{"formula": "NaFeO2 (β)", "source": "measured", "Néel temperature [K]": 723}